C (monolayer, graphene, in the basal plane) | experimental | linear thermal expansion coefficient -9 10⁻⁶/K
Th0.45Ce0.45Zr0.10O2 (Fm-3m, fluorite, 293 to 1473 K) | experimental | linear thermal expansion coefficient 11 10⁻⁶/K
SrF2 (75 K) | experimental | linear thermal expansion coefficient 5.2 10⁻⁶/K
Si (average value) | experimental | linear thermal expansion coefficient 2.8 10⁻⁶/K